Measured properties

As measured, Ge (with Fe) is found to have a Schottky barrier for electrons of 0.42 eV.
GaP ((100) face, 3.8e+17 carriers per cm³, 20-45 A Pd interlayer under Au, chemically deposited, with Pd, 300 K) was studied experimentally, and its Schottky barrier for electrons equals 1.3 eV.
Ge (n-type, effective barrier, with W) was studied experimentally, and its Schottky barrier for electrons equals 0.52 eV.
CdTe (n-type, clean cleaved surface, approximate, with Au) was studied experimentally, and its Schottky barrier for electrons equals 0.9 eV.
As measured, Hg0.3Cd0.7Te ((111) face, I:KI:HBr etched surface, with Ag) is found to have a Schottky barrier for electrons of 0.79 eV.
As measured, Si (n-type, with PtSi) is found to have a Schottky barrier for electrons of 0.8 eV.
SiC (F-43m, film, 3C, n-type CVD epilayer, chemically etched, with Au) was studied experimentally, and its Schottky barrier for electrons equals 1.1 eV.
Si ((100) face, n-type, Cu film reacted at 673 K for 30 min to near-Cu3Si silicide, extrapolated to 0 K, slope versus 1/nT with ideality factor, with Cu3Si, 0 K) was studied experimentally, and its Schottky barrier for electrons equals 0.62 eV.
As measured, Si ((111) face, n-type, with Pt) is found to have a Schottky barrier for electrons of 0.85 eV.
Si ((100) face, uniform epitaxial NiSi2, with NiSi2) was studied experimentally, and its Schottky barrier for electrons equals 0.49 eV.
Ga2O3 (C2/m, (-201) face, β, after 10^8 switching cycles, with PdCoO2) was studied experimentally, and its Schottky barrier for electrons equals 1.8 eV.
As measured, CdTe (low-resistivity n-type, with Al) is found to have a Schottky barrier for electrons of 0.35 eV.
SiC (film, 4H, n-type epilayer, with Ni) was studied experimentally, and its Schottky barrier for electrons equals 1.8 eV.
As measured, CdTe (n-type, chemically etched (Br in methanol) surface, approximate, with Co) is found to have a Schottky barrier for electrons of 0.7 eV.
GaN (approximate, clean GaN surface, with Au) was studied experimentally, and its Schottky barrier for electrons equals 1 eV.
As measured, SiC (6H, n-type, C face, with Al, 300 K) is found to have a Schottky barrier for electrons of 0.89 eV.
SiC (P63mc, (0001) face, 6H, n-type, Si-face, as-deposited contact, with Co) was studied experimentally, and its Schottky barrier for electrons equals 0.79 eV.
SiC (P63mc, (0001) face, 6H, n-type, Si face, with Ti, 300 K) was studied experimentally, and its Schottky barrier for electrons equals 0.73 eV.
SiC (HOPG contact, with C) was studied experimentally, and its Schottky barrier for electrons equals 1.1 eV.
As measured, SiC (P63mc, (0001) face, 6H, n-type, Si-face, contact annealed at 600 C, with Al) is found to have a Schottky barrier for electrons of 1.1 eV.
As measured, CdS (chemically prepared surface, with Pd, 298 K) is found to have a Schottky barrier for electrons of 0.59 eV.
Si (n-type, highest reported value, with NiSi2) was studied experimentally, and its Schottky barrier for electrons equals 0.66 eV.
As measured, MoTe2 (thin flake, using measured gap of 0.82 eV, with Pd) is found to have a Schottky barrier for electrons of 0.42 eV.
SiC (4H, approximate value, with Ti) was studied experimentally, and its Schottky barrier for electrons equals 1.1 eV.